compound, source, unit cell
"Cu0.1Zn0.9MgTiO4 (Fd-3m, powder, spinel)", experimental, a = 8.439 Å
"Ti3TlN (Pm-3m, perovskite)", experimental, a = 4.191 Å
"GdB2 (P6/mmm, powder, AlB2 type)", experimental, "a = 3.315 Å, c = 3.936 Å"
Al4SiC4 (hexagonal), experimental, "a = 3.28 Å, c = 21.7 Å"
MgSeO4(H2O)6, experimental, b = 7.38 Å
NH4Br (CsCl structure), experimental, a = 4.055 Å
"NaAl(PO4)F (lacroixite, monoclinic)", experimental, b = 8.181 Å
Rb2Mo6Te6 (P63/m), experimental, a = 9.812 Å
"Ta5Si3 (I4/mcm, α, Cr5B3 type)", experimental, "a = 6.516 Å, c = 11.873 Å"
"Ca2Ce3F(SiO4)3 (P63/m, apatite)", experimental, "a = 9.605 Å, c = 7.055 Å"
"CoBr2 (hexagonal, 298 K)", experimental, c = 6.12 Å
"Ta5N6 (P63/mcm, hexagonal)", experimental, "a = 5.16 Å, c = 10.27 Å"